| composition | unit cell, experimental |
|---|---|
| Bi2CaSr2Cu2O8 (tetragonal, 298 K) | a = 5.41 Å, c = 30.7 Å |
| Ca(UO2)3(CO3)2O2(H2O)6 (fontanite, monoclinic P21/n cell) | a = 6.968 Å, b = 17.276 Å, c = 15.377 Å |
| MnCl2(H2O)2 (monoclinic, CoCl2·2H2O type, 298 K) | c = 3.688 Å |
| MgIn2S4 (Fd-3m, spinel, inverse spinel) | a = 10.708 Å |
| Pb (fcc) | a = 4.949 Å |
| ZnNd2S4 (I-43d, Th3P4 type) | a = 8.6 Å |
| InPS4 (tetragonal) | c = 9.02 Å |
| (Cr(HP2O7)(NH3)3)2(H2O)4 (fac isomer) | a = 8.695 Å, b = 10.327 Å, c = 11.913 Å |
| CaCrF5 (CaCrF5 type) | a = 9.005 Å, b = 6.472 Å, c = 7.533 Å |
| CoBr2 (hexagonal, 298 K) | c = 6.12 Å |
| ErFeAsO0.95H0.05 (P4/nmm, ZrCuSiAs type) | a = 3.822 Å, c = 8.281 Å |
| CaSiO3 (wollastonite-2M (parawollastonite)) | a = 15.36 Å, b = 7.29 Å, c = 7.08 Å |
| Ce2S3 (I-43d, Th3P4 type, approximate measurement) | a = 8.59 Å |
| NbCr2 (Fd-3m, C15) | a = 6.991 Å |
| SmBa2Cu3O6.60 (tetragonal, annealed in vacuum) | a = 3.884 Å, c = 11.822 Å |
| B (beta-tetragonal) | c = 14.14 Å |